Values from experiment

By experiment, one obtains for Si (low-doped p-type, with CoSi2) a Schottky barrier for holes of 0.42 eV.

By experiment, one obtains for InP (p-type, approximate, with Ag) a Schottky barrier for holes of 0.75 eV.

By experiment, one obtains for Si (p-type Si, with Mo) a Schottky barrier for holes of 0.42 eV.

By experiment, one obtains for GaAs ((110) face, p-type, atomically clean surface, with Pt, 77 K) a Schottky barrier for holes of 0.48 eV.

By experiment, one obtains for GaAs ((100) face, p-type, with Ag) a Schottky barrier for holes of 0.5 eV.

By experiment, one obtains for Si (thick diode, with Au) a Schottky barrier for holes of 0.25 eV.

By experiment, one obtains for ZnTe (with Au) a Schottky barrier for holes of 0.65 eV.

Measurements on Si ((111) face, p-type, hydrogen monolayer at (1x1) interface, effective barrier extrapolated to image-force ideality factor, with Pb) yield a Schottky barrier for holes of 0.71 eV.

By experiment, one obtains for InP ((100) face, p-type, chemically etched surface, with Au, 300 K) a Schottky barrier for holes of 0.81 eV.

Measurements on Si ((100) face, p-type, polycrystalline contact, with Tb) yield a Schottky barrier for holes of 0.64 eV.

By experiment, one obtains for Si ((110) face, epitaxial, 7-fold type A {111} facets, with NiSi2) a Schottky barrier for holes of 0.45 eV.

By experiment, one obtains for CuGaS2 (effective, ideality factor 1.5, with Cu) a Schottky barrier for holes of 0.9 eV.